Ag2SrSiS4 has a band gap of 2.08 eV. Take the band gap of KYbSiS4 to be 2.34 eV.